Q: What refractive index has been measured for (CdSO4)3(H2O)8 (blue light, middle principal value)?
A: 1.6.

Task: give the experimental result for UO2Pb2(CO3)3 (at 589 nm, greatest principal value).
Answer: refractive index 1.9

Task: give the experimental result for NH4MgPO4(H2O)6 (Pmn21, at 589 nm, struvite, middle principal value).
Answer: refractive index 1.5

Task: give the experimental result for H2O (ice, visible light, along c).
Answer: refractive index 1.3

Q: What refractive index has been measured for ZnS (film, at 1060 nm)?
A: 2.3.

Task: give the experimental result for ZnO (at 775 nm).
Answer: refractive index 2

Q: What refractive index has been measured for BaTiO3 (at 546 nm, 4mm, along c)?
A: 2.4.

Q: What refractive index has been measured for CaV6O16(H2O)9 (at 671 nm, hewettite, least principal value)?
A: 1.8.

Q: What refractive index has been measured for LiAlSi2O6 (at 589 nm, spodumene (kunzite), natural, least principal value)?
A: 1.7.

Task: give the experimental result for RbPb2Cl5 (P21/c, at 630 nm, monoclinic).
Answer: refractive index 2

Task: give the experimental result for Li(AlSi4O10) (at 589 nm, petalite, single value).
Answer: refractive index 1.5

Q: What refractive index has been measured for MgF2 (film, at 248 nm)?
A: 1.4.

Task: give the experimental result for Sb2O3 (Fd-3m, at 671 nm, senarmontite).
Answer: refractive index 2.1

Task: give the experimental result for Na0.85Ca0.15Al1.15Si2.85O8 (at 589 nm, oligoclase, greatest principal value).
Answer: refractive index 1.5

Q: What refractive index has been measured for Na3NO3SO4(H2O) (at 589 nm, darapskite, middle principal value)?
A: 1.5.

Task: give the experimental result for PbMoO4 (wulfenite, red light, mean value, in the basal plane).
Answer: refractive index 2.4

Q: What refractive index has been measured for H2MnAl(PO4)2(OH)(H2O)6 (at 589 nm, sinkankasite, greatest principal value)?
A: 1.5.

Q: What refractive index has been measured for C (Fd-3m, diamond, visible light, approximate)?
A: 2.4.

Q: What refractive index has been measured for Ni3(PO4)2(H2O)8 (C2/m, at 589 nm, arupite, greatest principal value)?
A: 1.7.

Q: What refractive index has been measured for KCa4Si8O20F(H2O)8 (at 589 nm, apophyllite, greatest principal value)?
A: 1.5.

Task: give the experimental result for Pb3(CO3)2(OH)2 (at 589 nm, hydrocerussite, artificial crystals, along c).
Answer: refractive index 1.9

Q: What refractive index has been measured for YAlO3 (at 1060 nm, perovskite, along a)?
A: 1.9.

Task: give the experimental result for Mg2Ca0.2Fe0.5Al5.3Si4O17.6(OH)2.4 (at 589 nm, yoderite, least principal value).
Answer: refractive index 1.7

Q: What refractive index has been measured for Te (film, nominal value)?
A: 5.

Q: What refractive index has been measured for KCa4FSi8O20(H2O)8 (apophyllite, Tl light, optically positive sample, along c)?
A: 1.5.

Task: give the experimental result for FeO (at 589 nm, wuestite).
Answer: refractive index 2.3

Task: give the experimental result for ZnSe (at 532 nm).
Answer: refractive index 2.7

Q: What refractive index has been measured for K6Nd4(SO4)9(H2O)8 (at 589 nm, middle principal value)?
A: 1.6.

Q: What refractive index has been measured for CaAl2Si2O8 (at 589 nm, anorthite, anisotropic crystal)?
A: 1.6.

Task: give the experimental result for MgGa2O4 (Fd-3m, at 633 nm, spinel, Ni-doped, 0.143 at.%).
Answer: refractive index 1.9

Q: What refractive index has been measured for Gd2GeO5 (at 589 nm, greatest principal value)?
A: 1.9.

Task: give the experimental result for CdTe (at 1300 nm).
Answer: refractive index 2.8